Laboratory data

composition, source, heat of fusion [kJ/mol]
SnI4, measured, 19.2
MgBr2, measured, 39.33
FeB (orthorhombic), measured, 62.6
As2O3 (monoclinic), measured, 18.41
Sr(OH)2, measured, 21.88
WCl6 (β), measured, 6.694
Ag, measured, 10.56
Cu (fcc), measured, 13
InBr, measured, 15
LiF, measured, 27.09
K2SO4 (β), measured, 37.91
BeBr2 (orthorhombic), measured, 9.8